Fe0.229Ni0.771 (78 wt% Ni) | experimental | magnetic order ferromagnetic
Ni46.7Mn31.7Ga21.6 (film, in both austenite and martensite, 220-300 K) | experimental | magnetic order ferromagnetic
Pt3Fe (Fm-3m, fcc, atomically disordered) | experimental | magnetic order ferromagnetic
ZnMn2O4 (I41/amd, tetragonal) | experimental | magnetic order antiferromagnetic
Np2C3 | experimental | magnetic order ferromagnetic
Gd(Ru0.15Rh0.85)4B4 (body-centered tetragonal) | experimental | magnetic order antiferromagnetic
Bi2CoMnO6 (double perovskite) | experimental | magnetic order ferromagnetic
MnO2 (β, helical) | experimental | magnetic order antiferromagnetic
Dy2Fe3Si5 (P4/mnc, Sc2Fe3Si5 type) | experimental | magnetic order antiferromagnetic
Ca4Mn3O10 (layered perovskite) | experimental | magnetic order antiferromagnetic
Ga0.932Mn0.068As (film) | experimental | magnetic order ferromagnetic
KMnF3 (Pnma, canted, weak ferromagnetic moment) | experimental | magnetic order antiferromagnetic